Reported measurements

Experiments find that Hg0.78Cd0.22Te (film, 9e+14 carriers per cm³, n-type, Hg-annealed epilayer, Hall, 77 K) has an electron mobility of 90000 cm²/(V s). Experiment gives GaAs (film, 8.8e+16 carriers per cm³, n-type, Si-doped epitaxial layer, 293 K) an electron mobility of 4550 cm²/(V s). Experiments find that GaAs (F-43m, zincblende, 77 K) has an electron mobility of 200000 cm²/(V s). Experiments find that Te has an electron mobility of 900 cm²/(V s). Experiments find that GaN (nominally undoped, n below 1e16 cm-3, HVPE, 300 K) has an electron mobility of 1350 cm²/(V s). Experiment gives Al0.12Ga0.88N (film, 1.6e+11 carriers per cm³, n-type, undoped, as grown by MOCVD, Hall, 298 K) an electron mobility of 110.8 cm²/(V s). Experiments find that GaSb (F-43m, zincblende, approximate, doping below 1e15 cm-3, 300 K) has an electron mobility of 5000 cm²/(V s). Experiment gives ZnO (Hall, 298 K) an electron mobility of 205 cm²/(V s). Experiment gives GaAs (film, 1.4e+14 carriers per cm³, n-type OMCVD epilayer, carriers given as ND-NA, 77 K) an electron mobility of 123000 cm²/(V s). Experiment gives C (film, diamond, n-type, P-doped 8e18 cm-3, some hopping conduction, Hall, 298 K) an electron mobility of 40 cm²/(V s). Experiments find that In2Se3 (α, Hall, 300 K) has an electron mobility of 10 cm²/(V s). Experiment gives Si (film, 1e+16 carriers per cm³, n-type, 1.0 um (100) film on (1-102) sapphire, Hall) an electron mobility of 500 cm²/(V s). Experiments find that GaAs (purest material, drift, 300 K) has an electron mobility of 8500 cm²/(V s). Experiment gives Bi2S2.96Cl0.04 (polycrystal, 1.2e+19 carriers per cm³, n-type, textured, perpendicular to pressing direction, Hall, 298 K) an electron mobility of 46 cm²/(V s). Experiment gives GaN (1.5e+18 carriers per cm³, n-type, Ge-doped, neutron-irradiated 100 h, Hall) an electron mobility of 126 cm²/(V s). Experiments find that I2 (along b, 293 K) has an electron mobility of 0.6 cm²/(V s).